Researchers measured Na6Mg(SO4)4 (vanthoffite) and found that its density is 2.69 g/cm³.
When Sr(Co0.5Nb0.5)O3 (perovskite-type) is measured, the density is 5.785 g/cm³.
Researchers measured Ca5(AsO4)3F (svabite) and found that its density is 3.695 g/cm³.
When Ni3Al is measured, the density is 7.5 g/cm³.
Researchers measured Mg (polycrystal, 99.9% purity, extruded, 0.02% porosity) and found that its density is 1.7397 g/cm³.
When LiH (approximate, 293 K) is measured, the density is 0.77 g/cm³.
When SiC (P63mc, moissanite, hexagonal, Z = 6) is measured, the density is 3.218 g/cm³.
Researchers measured NiO(OH) (powder, α) and found that its density is 3.49 g/cm³.
Researchers measured PBr5 (194 K) and found that its density is 3.574 g/cm³.
When BaB8O13 (orthorhombic) is measured, the density is 2.91 g/cm³.
When USi (theoretical density) is measured, the density is 10.4 g/cm³.
Researchers measured Na8Al6Si6O24Cl2 (sodalite) and found that its density is 2.35 g/cm³.
Researchers measured Al3Ni (ε) and found that its density is 3.95 g/cm³.
When BaTiO3 (Pm-3m, cubic perovskite, approximate) is measured, the density is 6 g/cm³.
Researchers measured U (γ, body-centered cubic) and found that its density is 18.06 g/cm³.
Researchers measured Al2Si4O10(OH)2 (pyrophyllite) and found that its density is 2.75 g/cm³.
When Au0.927Cr0.073 is measured, the density is 17.7 g/cm³.
When K2.8Li1.55Nb5.11O15 (tetragonal, X-ray density) is measured, the density is 4.26 g/cm³.
Researchers measured Al2O3 (R-3c, corundum, ruby, 0.05 wt% Cr2O3, 298 K) and found that its density is 3.98 g/cm³.
When Na5K1.5Ca(Al6Si6O24)(SO4)(OH)0.5(H2O) (alloriite, calculated from X-ray cell) is measured, the density is 2.358 g/cm³.
When Bi0.8Eu0.2FeO3 (ceramic, X-ray density, nominal composition, minor impurity phases present) is measured, the density is 8.421 g/cm³.
When Sm2Si2O7 (powder, type F (triclinic), 293 K) is measured, the density is 5.1 g/cm³.
Researchers measured Ca3(VO4)2 (R3c, X-ray density) and found that its density is 3.177 g/cm³.
When MoB (tetragonal) is measured, the density is 8.8 g/cm³.